MgO (from activation energy of Mg vacancy mobility times T, for Mg) by measurement -> vacancy migration energy 2.28 eV
Al2O3 (for Al, 1943 to 2173 K) by measurement -> vacancy migration energy 2.2 eV
NaCl (for Na) by measurement -> vacancy migration energy 0.69 eV
KBr (for K) by measurement -> vacancy migration energy 0.66 eV
Pb (Fm-3m, fcc, monovacancy) by measurement -> vacancy migration energy 0.54 eV
RbCl (large uncertainty, for Rb) by measurement -> vacancy migration energy 0.54 eV
Cu (fcc) by measurement -> vacancy migration energy 0.74 eV
KCl (free vacancy, enthalpy, for Cl) by measurement -> vacancy migration energy 0.92 eV
KBr (for Br) by measurement -> vacancy migration energy 0.92 eV
Ba0.5Sr0.5Co0.8Fe0.2O3 (cubic perovskite, oxygen-deficient (O3-delta), activation energy of vacancy diffusion coefficient, for O) by measurement -> vacancy migration energy 0.47 eV
Au (average of experimental values) by measurement -> vacancy migration energy 0.95 eV
CaF2 (for F) by measurement -> vacancy migration energy 0.56 eV